Laboratory data

- HgTe (F-43m, zinc blende, at liquid nitrogen or helium temperature): spin-orbit splitting of the valence band (measured) 1 eV